Measured properties

Task: give the experimental result for Mg(OH)2 (298 K).
Answer: heat capacity 77.22 J/(mol K)

Q: What heat capacity has been measured for CsBr (298.15 K)?
A: 52.2 J/(mol K).

Task: give the experimental result for Na (Im-3m, bcc, 293.15 K).
Answer: heat capacity 28.219 J/(mol K)

Q: What heat capacity has been measured for Al2O3 (corundum, 273 K)?
A: 73 J/(mol K).

Q: What heat capacity has been measured for Al (EC (electrical conductor) grade)?
A: 26 J/(mol K).

Task: give the experimental result for GaAsO4 (298 K).
Answer: heat capacity 118.26 J/(mol K)

Q: What heat capacity has been measured for Ga2O3 (298.15 K)?
A: 91.2 J/(mol K).

Q: What heat capacity has been measured for Fe (Im-3m, α, 298.2 K)?
A: 25.1 J/(mol K).

Q: What heat capacity has been measured for Cu2S (chalcocite, 298.15 K)?
A: 76.9 J/(mol K).

Task: give the experimental result for Al (298 K).
Answer: heat capacity 23.89 J/(mol K)

Task: give the experimental result for UB2 (298 K).
Answer: heat capacity 55.8 J/(mol K)

Task: give the experimental result for Dy2O3 (300 K).
Answer: heat capacity 111.8 J/(mol K)